formula & method & bond length [Å] \\
\hline
LiH3(SeO3)2 (Pc, Li-O(1), for Li-O, 298 K) & experiment & 2.1 \\
CsTi2Cl7 (P2/c, terminal (unshared) Cl, for Ti-Cl) & experiment & 2.3 \\
Y2SiO5 (C2/c, monoclinic, mean over 6-coordinated Y(II) site, for Y-O) & experiment & 2.3 \\
SnS (shortest bond of six, for Sn-S) & experiment & 2.6 \\
CrSe (NiAs type, for Cr-Se) & experiment & 2.6 \\
Ru(NH3)6I2 (for Ru-N) & experiment & 2.1 \\
BaCl2 (Fm-3m, fluorite, for Ba-Cl) & experiment & 3.2 \\
(PNF2)4 (P21/c, monoclinic, mean, for P-N) & experiment & 1.5 \\